Values from experiment

Experiment gives TiO2 (P42/mnm, rutile) a melting point of 1900 °C.
Experiments find that Cu6As4S9 (sinnerite, incongruent) has a melting point of 489 °C.
Experiment gives ZrSi2 a melting point of 1620 °C.
Experiments find that Ho2GeB20O35 has a melting point of 1184 °C.
Experiments find that WOF4 (C2/m) has a melting point of 101 °C.
Experiments find that ZrC (fcc) has a melting point of 3550 °C.
Experiment gives BN a melting point of 3000 °C.
Experiment gives XeF2 (solid) a melting point of 129 °C.